Measured properties

[experimental] Cu4MgSn (cubic, ordered Cu2Mg (C15) type): unit cell = a = 7.044 Å
[experimental] BaTiO3 (P63/mmc, hexagonal): unit cell = a = 5.735 Å, c = 14.05 Å
[experimental] ZrAl (TlI type): unit cell = c = 4.274 Å
[experimental] Pb2Fe2Si2O9 (melanotekite, synthetic): unit cell = a = 6.93 Å, b = 10.98 Å, c = 10.06 Å
[experimental] CeMg3 (cubic): unit cell = a = 7.385 Å
[experimental] Zr6Ni16Si7 (Fm-3m, Th6Mn23 type (G phase)): unit cell = a = 11.464 Å
[experimental] Na2UF8 (I4/mmm): unit cell = a = 5.27 Å, c = 11.2 Å
[experimental] As2O3 (arsenolite, cubic): unit cell = a = 11.074 Å
[experimental] (NH4)2HgNi(NO2)6: unit cell = a = 10.48 Å
[experimental] KCaSi4O9(OH)(H2O)3 (shlykovite): unit cell = a = 6.49 Å, b = 7 Å, c = 26.71 Å
[experimental] NiCr2O4 (film, spinel, oxide scale grown on FeNiCrCoAl alloy at 900 C, possibly not pure): unit cell = a = 8.35 Å
[experimental] Ge38Sb8I8 (type I clathrate): unit cell = a = 10.87 Å
[experimental] Na2Ta4O11 (R-3c, natrotantite): unit cell = c = 36.56 Å
[experimental] YBa2Cu3O7 (Y123, oxygen content 7-δ): unit cell = a = 3.818 Å, b = 3.884 Å, c = 11.683 Å
[experimental] Mg0.125Al0.25Mn2.625O4 (tetragonal spinel): unit cell = a = 8.02 Å, c = 9.15 Å
[experimental] PbSe (Fm-3m, cubic): unit cell = a = 6.13 Å
[experimental] CeO2 (cubic): unit cell = a = 5.411 Å
[experimental] Sr2FeMoO6 (I4/mmm, double perovskite): unit cell = a = 5.57 Å, c = 7.9 Å
[experimental] NaAlSi3O8 (albite, triclinic): unit cell = a = 8.167 Å, b = 12.85 Å
[experimental] NaTh2(V0.5As0.5O4)3 (tetragonal zircon superstructure): unit cell = a = 21.73 Å, c = 6.484 Å
[experimental] KC48 (stage 4, three-layer repeat): unit cell = c = 46.35 Å
[experimental] PBr5 (orthorhombic): unit cell = a = 8.31 Å, b = 16.94 Å, c = 5.63 Å
[experimental] Pu3Ga (P4/mmm, α (low temperature), partially ordered SrPb3 type): unit cell = a = 4.471 Å, c = 4.53 Å
[experimental] Na3BiO4 (β, hexagonal): unit cell = a = 3.321 Å, c = 16.485 Å
[experimental] Bi2Se3: unit cell = a = 4.13 Å, c = 28.7 Å
[experimental] Ca4Al8Si16O48(H2O)16 (laumontite): unit cell = a = 15.04 Å, b = 13.17 Å
[experimental] Li2O (powder, cubic, secondary phase in sample): unit cell = a = 4.613 Å
[experimental] As (black phosphorus type, orthorhombic): unit cell = b = 10.85 Å
[experimental] Cu (fcc, approximate, near copper's melting point): unit cell = a = 3.688 Å
[experimental] Dy3Zn11 (powder, La3Al11 type): unit cell = a = 4.395 Å, b = 12.922 Å, c = 8.83 Å
[experimental] ReSi (FeSi type): unit cell = a = 4.775 Å
[experimental] NdInO3 (orthorhombic perovskite): unit cell = b = 8.121 Å, c = 5.891 Å